Li₃N is known to have an energy gap of around 2.2 eV.

LiZnP has a 2.04 eV energy gap.